Values from experiment

compound & method & density [g/cm³] \\
\hline
Cu3Pb(OH)(NO3)(SeO3)3(H2O)0.5 (triclinic, calculated from X-ray cell) & experiment & 4.8 \\